Laboratory data

When MnFeCrO4 (spinel) is measured, the Curie temperature is 370 K. When Fe0.69Ga1.37O3 (amorphous, film) is measured, the Curie temperature is 155 K. When (Y3Fe5O12)0.3(Ca3Fe2Si3O12)0.7 (ferrimagnetic garnet, listed as Néel temperature) is measured, the Curie temperature is 234 K. Researchers measured CeSi1.7 and found that its Curie temperature is 10 K.